Experimental results

As measured, Ag (at 10000 nm) is found to have a reflectance of 99.5 %.

CuSe (P63/mmc, at 400 nm, klockmannite, R1, lower of the anisotropic pair) was studied experimentally, and its reflectance equals 17.2 %.

As measured, Al (film, at 600 nm, freshly evaporated opaque film) is found to have a reflectance of 91.1 %.

PbS (Fm-3m, at 640 nm, galena) was studied experimentally, and its reflectance equals 41.8 %.

NiS (at 400 nm, millerite, R2 of anisotropic pair R1-R2, polarised) was studied experimentally, and its reflectance equals 29.8 %.

As measured, CaTiSiO5 (at 546 nm, titanite, R2, higher principal reflectance of bireflectant section) is found to have a reflectance of 11.1 %.

Mo (Im-3m, at 10000 nm, bcc) was studied experimentally, and its reflectance equals 93 %.

As measured, FeTiO3 (at 589 nm, ilmenite, natural mineral, in the basal plane) is found to have a reflectance of 20.2 %.

Au2.89Ag0.29Hg1.99 (P63/mmc, at 534 nm, weishanite) was studied experimentally, and its reflectance equals 76.3 %.

As measured, CuGaS2 (I-42d, at 640 nm, gallite, natural mineral) is found to have a reflectance of 18.9 %.

NiS (at 400 nm, millerite, unpolarised, mean over natural ore grains) was studied experimentally, and its reflectance equals 24.2 %.

Bi3Te2S (P-3m1, at 700 nm, sulphotsumoite, R2, higher of two polarised values) was studied experimentally, and its reflectance equals 57.8 %.

As measured, Au (film, at 750 nm, freshly evaporated mirror coating) is found to have a reflectance of 97.4 %.

Se (P3121, at 640 nm, trigonal, R1, minimum of anisotropic section) was studied experimentally, and its reflectance equals 26 %.

MnO2 (P42/mnm, at 370 nm, pyrolusite, unpolarised light, mean over natural mineral samples) was studied experimentally, and its reflectance equals 27.8 %.

As measured, MnO(OH) (P21/c, at 600 nm, manganite, mean over grains, unpolarised, polished section in air) is found to have a reflectance of 18.4 %.